## Fe40Ni40B20 (amorphous)
Lab-measured results
Debye temperature: 350 K

## CaF2 (limit at 0 K, calorimetric)
Lab-measured results
Debye temperature: 508 K